Measured properties

| compound | static permittivity, measured |
|---|---|
| SiO2 (amorphous, film, plasma-deposited oxide) | 4.9 |
| Sm2BaCu0.99Co0.01O5 (at 9.9 GHz) | 17 |
| ZrO2 (film, wet anodized) | 22 |
| Ta2O5 (film, sputtered, after O2 anneal at 850 C, interfacial layer excluded) | 37 |
| Sr4NaLiNb10O30 (tungsten bronze, along c) | 3000 |
| SiO2 (amorphous, at 9.4 GHz, 293 K) | 3.8 |
| KNO3 (orthorhombic, small-signal, along b, 298 K) | 5 |
| CdSe | 9 |